LiH (face-centered cubic) | measured | unit cell a = 4.086 Å
Fe2Al5 (η, orthorhombic) | measured | unit cell a = 7.675 Å, b = 6.403 Å, c = 4.203 Å
Mg3Si4O10(OH)2 (talc, triclinic) | measured | unit cell a = 5.25 Å, b = 9.13 Å, c = 9.44 Å
Li0.51CoO2 (R-3m) | measured | unit cell a = 2.812 Å, c = 14.3 Å
Ca2Si (PbCl2 type) | measured | unit cell a = 9.002 Å, b = 7.664 Å, c = 4.799 Å
ThNi5 (P6/mmm, CaCu5 type) | measured | unit cell a = 4.921 Å
(K2S2O3)3(H2O) | measured | unit cell a = 9.389 Å, b = 6.006 Å, c = 30.98 Å
Li1.25Cr0.25Ti1.5O4 (spinel) | measured | unit cell a = 8.34 Å